Measured properties

According to lab measurements, Fe0.53Ge0.47 (amorphous, film, extrapolated to 0 K, 0 K) has a saturation magnetisation of 0.628 T.
According to lab measurements, Ba2Ni2Fe12O22 (hexagonal) has a saturation magnetisation of 0.16 T.